{"formula": "FeH(SO4)2(H2O)4 (rhomboclase)", "source": "measured", "unit cell": "a = 9.742 Å, b = 18.333 Å, c = 5.421 Å"}
{"formula": "Cu3Ge (ε1, distorted monoclinic)", "source": "measured", "unit cell": "a = 2.631 Å, b = 4.2 Å, c = 4.568 Å"}
{"formula": "Zn4(OH)2Si2O7(H2O) (hemimorphite, 298 K)", "source": "measured", "unit cell": "a = 8.37 Å, b = 10.719 Å, c = 5.12 Å"}
{"formula": "Pb11Sb13S32 (disulfodadsonite)", "source": "measured", "unit cell": "b = 17.427 Å"}
{"formula": "KNbO3 (powder, orthorhombic perovskite, 298 K)", "source": "measured", "unit cell": "a = 5.693 Å, b = 5.72 Å, c = 3.973 Å"}
{"formula": "CdSnAs2 (I-42d, chalcopyrite, 300 K)", "source": "measured", "unit cell": "a = 6.093 Å, c = 11.936 Å"}
{"formula": "InYSe3 (cubic)", "source": "measured", "unit cell": "a = 11.375 Å"}
{"formula": "Pb12.65Sb11.35S28.35Cl2.65", "source": "measured", "unit cell": "a = 19.51 Å, b = 4.05 Å, c = 35.13 Å"}
{"formula": "Zr3Hg (Pm-3n, A15)", "source": "measured", "unit cell": "a = 5.559 Å"}
{"formula": "NiAsS (gersdorffite, As:S approximately 1:1)", "source": "measured", "unit cell": "a = 5.65 Å"}
{"formula": "Fe3(PO4)2(OH)2 (lipscombite)", "source": "measured", "unit cell": "a = 7.31 Å, c = 13.212 Å"}
{"formula": "CaFe12(OH)12(H2O)4(PO4)8 (dufrenite)", "source": "measured", "unit cell": "a = 25.84 Å, b = 5.126 Å, c = 13.78 Å"}